compound, source, diffusion prefactor D0 [cm²/s]
"AlLi (polycrystal, for Li, 300 to 473 K)", experimental, 8.34e-06
"Ta (Im-3m, bcc, low-temperature term of two-exponential fit, for Ta)", experimental, 0.0013
"PbS (stoichiometric, intrinsic, for Pb, 773 to 1073 K)", experimental, 8.5e-05
Ge (for Sb), experimental, 4
"PbTe (for Te, 523 to 773 K)", experimental, 2.7e-06
"CdTe (saturated Cd pressure, for Te, 873 to 1173 K)", experimental, 8.54e-07
"Pb (for Pb, 447 to 595.6 K)", experimental, 0.69
"AgAl11O17 (β-alumina, M+ self-diffusion, ideal formula, actual has excess M+, for Ag, in the basal plane, 473 to 673 K)", experimental, 0.000165
"Si (effective diffusivity of interstitial Pt, highly dislocated crystal, for Pt, 1223 to 1473 K)", experimental, 2.1
"Zr (α, for S, 870 to 1080 K)", experimental, 8.9
"Fe0.7035Ni0.2965 (polycrystal, for Fe, 1298 to 1548 K)", experimental, 5.35
"V (bcc, dilute solution, for C)", experimental, 0.005
"Si (for Sb, 1373 to 1473 K)", experimental, 0.214
"Ni (for H, 573 to 1073 K)", experimental, 0.00743
"Ge (intrinsic, for Ge, 1039 to 1201 K)", experimental, 7.8
"Ta (Im-3m, bcc, for D)", experimental, 0.00046
"KAlSi3O8 (orthoclase, for Na, 773 to 1073 K)", experimental, 8.9
"Si (directionally cast n-type bicrystal, for O, 873 to 1173 K)", experimental, 0.27
"Ni61Sn39 (P63/mmc, B8_2, for Ni, along c)", experimental, 0.95
"Ti (Im-3m, β, dilute, for Sn, 1226 to 1523 K)", experimental, 0.00038
"Co0.6964Ni0.301Si0.0026 (for Co, 1321 to 1519 K)", experimental, 0.78
"U0.1Zr0.9 (γ, interdiffusion, for Zr, 1223 to 1348 K)", experimental, 0.0078
"Nb0.90U0.10 (polycrystal, for U, 1973 to 2173 K)", experimental, 0.0025
"Pr (polycrystal, β, for Ho, 1085 to 1180 K)", experimental, 0.0095
NiO (for Ni), experimental, 0.00039
"AuZn (β', ordered, for Au, 701 to 923 K)", experimental, 0.33
"Tl (beta, for Tl, 513 to 573 K)", experimental, 0.42
"Cu0.88Al0.12 (for Al, 1073 K)", experimental, 6.75
"Fe (γ, fcc, for Fe)", experimental, 0.4
"Fe (γ (fcc), for C)", experimental, 0.1
"RbBr (vacancies plus vacancy pairs, for Rb, 798 to 948 K)", experimental, 55
"Fe0.75Ni0.25 (polycrystal, for Fe, 1323 to 1603 K)", experimental, 71